Task: give the experimental result for TlBr (293 K).
Answer: elastic constant C12 14.8 GPa

Q: What elastic constant C12 has been measured for ZnSe (F-43m, sphalerite)?
A: 53.4 GPa.

Task: give the experimental result for PbSe (Fm-3m, rock salt, 77.4 K).
Answer: elastic constant C12 19.7 GPa

Task: give the experimental result for W (cubic, 773 K).
Answer: elastic constant C12 203.56 GPa

Q: What elastic constant C12 has been measured for NaCl (Fm-3m, halite)?
A: 13.2 GPa.

Task: give the experimental result for PbTe (altaite, 298 K).
Answer: elastic constant C12 7.7 GPa

Task: give the experimental result for KCl0.832Br0.168 (298 K).
Answer: elastic constant C12 6.88 GPa

Task: give the experimental result for PbSe (Fm-3m, rock salt, 298 K).
Answer: elastic constant C12 19.3 GPa

Task: give the experimental result for (PbMg0.3333Nb0.6667O3)0.67(PbTiO3)0.33 (poled, small signal).
Answer: elastic constant C12 103 GPa

Task: give the experimental result for Si (cubic, adiabatic, 298 K).
Answer: elastic constant C12 64 GPa

Task: give the experimental result for Mg (P63/mmc, hcp, 298 K).
Answer: elastic constant C12 25 GPa

Q: What elastic constant C12 has been measured for CsBr (adiabatic, 298 K)?
A: 7.8 GPa.

Q: What elastic constant C12 has been measured for SiO2 (quartz)?
A: 7.04 GPa.

Task: give the experimental result for CaCO3 (R-3c, calcite).
Answer: elastic constant C12 53.9 GPa

Task: give the experimental result for Ag2Al (P63/mmc, hcp, adiabatic, 298 K).
Answer: elastic constant C12 84.7 GPa

Task: give the experimental result for Ir (cubic, 300 K).
Answer: elastic constant C12 242 GPa